Values from experiment

In the laboratory, BaGdCo2O6 (double perovskite, oxygen-deficient (O6-delta), wide-range average, may include chemical expansion, 353 to 1173 K) shows a linear thermal expansion coefficient of 16.6 10⁻⁶/K.
According to lab measurements, NaIO4 (I41/a, powder, scheelite, along c, 303 K) has a linear thermal expansion coefficient of 54.87 10⁻⁶/K.
In the laboratory, SiO2 (amorphous, vitreous silica aged at 1400 C, 293 K) shows a linear thermal expansion coefficient of 0.4 10⁻⁶/K.
In the laboratory, Te (P3121, along c) shows a linear thermal expansion coefficient of -1.6 10⁻⁶/K.
In the laboratory, Fe2Si2O6 (orthoferrosilite, mean from room temperature, along c) shows a linear thermal expansion coefficient of 16.8 10⁻⁶/K.
According to lab measurements, AgGaS2 (I-42d, powder, chalcopyrite, along c, 301 K) has a linear thermal expansion coefficient of -7.76 10⁻⁶/K.
In the laboratory, La0.8Sr0.2FeO3 (ceramic, perovskite, oxygen-deficient (3-delta), 298 to 1273 K) shows a linear thermal expansion coefficient of 11.05 10⁻⁶/K.
According to lab measurements, KMg3(Si3Al)O10F2 (C2/m, fluor-phlogopite, mean, below 400 C, along a*) has a linear thermal expansion coefficient of 9.4 10⁻⁶/K.
According to lab measurements, Al2O3 (R-3c, ceramic, α, dense ceramic, probably mean from room temperature, 573 K) has a linear thermal expansion coefficient of 6.67 10⁻⁶/K.
In the laboratory, Al (100 K) shows a linear thermal expansion coefficient of 11 10⁻⁶/K.
In the laboratory, Pu (P21/m, polycrystal, α, simple monoclinic, 293 K) shows a linear thermal expansion coefficient of 46.7 10⁻⁶/K.
In the laboratory, Yb (Fm-3m, fcc, 298 K) shows a linear thermal expansion coefficient of 26.3 10⁻⁶/K.